Experimental results

[measured] DyCuAl (Fe2P type): Curie-Weiss temperature = 29 K
[measured] FeCr2S4 (fit above 300 K): Curie-Weiss temperature = -240 K